Reported measurements

## Ag (polycrystal, 293 K)
Lab-measured results
transverse speed of sound: 1.59 km/s

## TiO2 (P42/mnm, rutile, polarised along [100], along [010], 293 K)
Lab-measured results
transverse speed of sound: 6.7 km/s

## MgSiO3 (orthorhombic, Hill average from single-crystal elastic constants, 298 K)
Lab-measured results
transverse speed of sound: 4.864 km/s

## InP
Lab-measured results
transverse speed of sound: 3.1 km/s

## Mg2SiO4 (forsterite, displacement along [001], along [110])
Lab-measured results
transverse speed of sound: 4.753 km/s

## (Mn0.02Fe0.64Mg0.23Ca0.11)3Al2Si3O12 (Ia-3d, garnet, displacement along [010], along [100])
Lab-measured results
transverse speed of sound: 4.82 km/s

## Lu (293 K)
Lab-measured results
transverse speed of sound: 1.574 km/s

## TiB2 (ceramic, density 4.48 g/cm3)
Lab-measured results
transverse speed of sound: 7.32 km/s

## GaAs (along [100], 300 K)
Lab-measured results
transverse speed of sound: 3.35 km/s

## SiO2 (P42/mnm, stishovite, Hill average from single-crystal constants, 298 K)
Lab-measured results
transverse speed of sound: 7.405 km/s

## ZnO (298 K)
Lab-measured results
transverse speed of sound: 2.86 km/s

## Na0.47Ca0.53Al1.53Si2.47O8 (plagioclase, displacement along [010], along [001])
Lab-measured results
transverse speed of sound: 2.7 km/s

## GaAs (polarised along [110], along [001], 300 K)
Lab-measured results
transverse speed of sound: 3.345 km/s

## B4C (ceramic, hot-pressed, 97% purity, about 99% dense, unstressed, 298 K)
Lab-measured results
transverse speed of sound: 8.78 km/s

## Mg0.8Fe0.2SiO3 (bronzite, displacement along [100], along [001])
Lab-measured results
transverse speed of sound: 4.741 km/s

## Fe2SiO4 (Pnma, polycrystal, olivine structure, bulk density 4.39 g/cm3)
Lab-measured results
transverse speed of sound: 3.41 km/s